Experimental results

| compound | density [kg/m³], experimental |
|---|---|
| SiO2 (amorphous, film, TEOS-deposited oxide) | 2200 |
| Mg5(OH)2(CO3)4(H2O)4 (hydromagnesite, monoclinic) | 2236 |
| Mn3O4 (I41/amd, hausmannite, distorted spinel type) | 4863 |
| Ag (1000 K) | 10010 |
| Al (273 K) | 2670 |
| C0.69H0.31 (amorphous, film, a-C:H, dc cathode PECVD) | 1700 |
| MgMnSi2O6 (P21/c, kanoite) | 3660 |
| P (yellow, 293 K) | 1819 |